Measured properties

- Cs2LiAl3F12 (R-3m): unit cell (experimental) a = 6.975 Å, c = 17.563 Å
- MgSe (rock salt): unit cell (experimental) a = 5.462 Å
- YRe4Al8 (I4/mmm, CeMn4Al8 type): unit cell (experimental) a = 9.02 Å, c = 5.22 Å
- Au2MnIn (Fm-3m, L21, 298 K): unit cell (experimental) a = 6.644 Å
- PbHfS3 (orthorhombic): unit cell (experimental) c = 13.924 Å
- Hg3SO6 (P3121, schuetteite): unit cell (experimental) a = 7.03 Å, c = 10.02 Å
- Pb2As2S5 (dufrenoysite): unit cell (experimental) a = 7.9 Å, b = 25.74 Å, c = 8.37 Å
- Al2O3 (hexagonal, reference value a0): unit cell (experimental) a = 4.759 Å
- MnS0.5Se0.5 (Fm-3m, NaCl type): unit cell (experimental) a = 5.345 Å
- H (Fm-3m, α (fcc), below -271.9 °C): unit cell (experimental) a = 5.338 Å
- FeO (Fm-3m, NaCl type (B1), 160 K): unit cell (experimental) a = 4.283 Å
- TlClO4 (BaSO4 type, form stable below 266 C): unit cell (experimental) a = 9.42 Å, b = 5.88 Å, c = 7.5 Å
- ZnSiAs2 (I-42d, chalcopyrite, 298 K): unit cell (experimental) a = 5.61 Å, c = 10.88 Å
- Sr4OI6 (hexagonal): unit cell (experimental) a = 10.45 Å, c = 8.01 Å
- CuMg2 (oF48): unit cell (experimental) a = 9.07 Å
- CsCl: unit cell (experimental) a = 4.12 Å
- SrAl2O4 (monoclinic): unit cell (experimental) a = 8.444 Å, b = 8.822 Å, c = 5.16 Å
- NH4CrF4 (TlAlF4-related): unit cell (experimental) a = 7.432 Å, c = 6.504 Å
- Tb2(SO4)3 (β, orthorhombic, diffuse lines, low accuracy): unit cell (experimental) a = 12.68 Å, b = 8.72 Å, c = 10.25 Å
- Te (trigonal): unit cell (experimental) a = 4.46 Å, c = 5.95 Å
- NiFe1.25Al0.75O4 (Fd-3m, spinel): unit cell (experimental) a = 8.233 Å
- Cu0.5Fe2.5O4 (Fd-3m, spinel): unit cell (experimental) a = 8.413 Å
- Li1.2Fe0.4Ti1.4O4 (Fd-3m, spinel, annealed sample): unit cell (experimental) a = 8.356 Å
- Hg2GeSe4 (tetragonal, low-temperature modification): unit cell (experimental) c = 11.32 Å
- Dy (P63/mmc, hcp): unit cell (experimental) a = 3.57 Å, c = 5.64 Å
- Co2HfAl (298 K): unit cell (experimental) a = 6.019 Å
- Ca9Mg(PO4)6(PO3OH) (whitlockite, hexagonal axes): unit cell (experimental) a = 10.32 Å, c = 36.9 Å
- HoCo12B6 (R-3m, SrNi12B6 type, 298 K): unit cell (experimental) a = 9.451 Å
- Mn0.492Ni0.508 (P4/mmm, CuAu (L1_0) type, face-centred tetragonal cell): unit cell (experimental) a = 3.732 Å, c = 3.537 Å
- CaFeSiO4 (olivine, 298 K): unit cell (experimental) a = 4.886 Å, b = 11.146 Å, c = 6.434 Å
- Al4Cr (P63/mmc, μ, hexagonal): unit cell (experimental) a = 20.1 Å
- Rh0.3Cr0.7 (P63/mmc, ε hcp, quenched from 1300 to 900 °C): unit cell (experimental) a = 2.649 Å, c = 4.274 Å